For V₃Pd, the gap is zero.

V₃In has no gap: it is a metal.

U₆Ni is a metal (E_g = 0 eV).

U₃Ni₃Sb₄ (E_g = 0.27 eV) is a narrow-gap material.